Laboratory data

Experiment gives Al a linear thermal expansion coefficient of 23 10⁻⁶/K.

Experiments find that La0.8Sr0.2CoO3 (oxygen-deficient) has a linear thermal expansion coefficient of 19 10⁻⁶/K.

Experiments find that Mg (in the basal plane, 200 K) has a linear thermal expansion coefficient of 22 10⁻⁶/K.

Experiments find that TiO2 (ceramic, commercial substrate) has a linear thermal expansion coefficient of 10 10⁻⁶/K.